| Material | Band-gap energy (eV) |
|---|---|
| HgS | 2.0 |
| HgO | 2.2 |